| compound | thermal conductivity [W/(m K)], measured |
|---|---|
| W (1473 K) | 110 |
| Au (smoothed by polynomial fit in temperature, 1300 K) | 247 |
| Zn (hot-rolled, 298 K) | 107 |
| SiO2 (amorphous, 513 K) | 1.5 |
| Cu (listed for metal coatings, 298 K) | 401 |
| Pb0.98Na0.02Te(MgTe)0.04 (lattice part, 923 K) | 0.68 |
| Y2Si2O7 (ceramic, β, sintered at 1400 C, 473 K) | 3.9 |
| Cu2CdSnSe4 | 1 |
| Pb0.5In0.5 (77 K) | 9.1 |
| SiO2 (α-quartz, along c, 273 K) | 12 |
| KCl (sylvite, 298 K) | 6.4 |
| Al2SiO5 (kyanite, along c, 366 K) | 15 |
| SiO2 (amorphous, vitreous, 298 K) | 1.6 |
| SiC (ceramic, sintered, then hot isostatically pressed, 293 K) | 120 |
| SiC (approximate) | 100 |
| Si3N4 (ceramic, hot pressed, 0.1% open porosity) | 25 |
| Pb0.99In0.01Te (film, 3e+18 carriers per cm³, lattice part, n-type, polycrystalline film, 300 K) | 1.4 |
| Si (p-type, 313 K) | 129 |
| Si (film, polycrystalline, LPCVD, 1 um thick, P-doped 2.4e19 cm-3, 300 K) | 58 |
| Al2O3 (ceramic, 99.5% purity, 811 K) | 10 |
| BN (hexagonal, pyrolytic BN, along c, 288 K) | 0.71 |
| Rh (highest-purity specimen, 300 K) | 150 |
| SiC (1e+17 carriers per cm³, n-type, N-doped, 194 K) | 1000 |
| CeS (cubic) | 8 |
| GaAs (6.4e+19 carriers per cm³, p-type, 300 K) | 35 |
| SiC (β, approximate, 1003 K) | 20 |
| ZrC (273 K) | 42 |
| Ce2S3 (I-43d, γ, Th3P4-defect structure) | 3.5 |
| Cu2Te (polycrystal, direct annealed, no sintering, approximate, 600 K) | 0.7 |
| Cu (298 K) | 384 |
| Ni0.78Cr0.22 (373 K) | 14 |
| In (bct, 300 K) | 82 |